When Eu2(WO4)3 (monoclinic) is measured, the unit cell is a = 7.68 Å, b = 11.46 Å, c = 11.4 Å.
Researchers measured Ta3AlC2 (312 MAX phase) and found that its unit cell is a = 3.09 Å, c = 19.16 Å.
When Cs3P3O9(H2O) (triclinic) is measured, the unit cell is a = 10.61 Å, b = 7.966 Å, c = 8.172 Å.
Researchers measured Ag2S (acanthite, older large-cell setting) and found that its unit cell is a = 9.47 Å, b = 6.92 Å, c = 8.28 Å.
Researchers measured P4S7 (α, monoclinic) and found that its unit cell is a = 8.9 Å, b = 17.44 Å, c = 6.78 Å.
When Ba(Mg0.5W0.5)O3 (perovskite, (NH4)3FeF6 type) is measured, the unit cell is a = 8.099 Å.
When CdIn2Se4 (tetragonal pseudocubic, cell with a = c) is measured, the unit cell is a = 5.815 Å, c = 5.815 Å.
When TaSe2 (4Ha) is measured, the unit cell is a = 3.436 Å.
Researchers measured PtS (cooperite) and found that its unit cell is a = 3.48 Å, c = 6.11 Å.
When BaU2O7 (I41/amd, tetragonal) is measured, the unit cell is a = 7.128 Å, c = 11.95 Å.
Researchers measured K2CaNi(NO2)6 (J2_1 or related type, cubic) and found that its unit cell is a = 10.34 Å.
Researchers measured TiSi2 (C54) and found that its unit cell is a = 8.236 Å, b = 4.773 Å, c = 8.523 Å.